Experimental results

formula, source, activation energy of diffusion [kJ/mol]
"Cr (Im-3m, bcc, for O)", experimental, 155
"Fe0.259Ni0.741 (for Fe, 1173 to 1473 K)", experimental, 343.3
"Fe (Im-3m, α, bcc, ferromagnetic range, for Ni)", experimental, 245.8
"Cu9Al4 (film, γ2, from interdiffusion in Cu-Al thin-film double layers, for Al, 433 to 523 K)", experimental, 116
"Fe (Fm-3m, γ, for Mn)", experimental, 277
"CaF2 (for Kr, 973 to 1213 K)", experimental, 578.6
"CaAl2Si2O8 (powder, anorthite, in CO2 or O2 at 0.1 MPa, for O, 1553 to 1753 K)", experimental, 344
"Ni75.9Al24.1 (Pm-3m, L1_2, for Ni)", experimental, 302
"Fe (fcc, for Ni)", experimental, 314
"Th (Fm-3m, α (fcc), for C)", experimental, 159
"Pt (dilute, for Ni)", experimental, 181
"Fe (Im-3m, α, paramagnetic, for Co, 1081 to 1157 K)", experimental, 257.1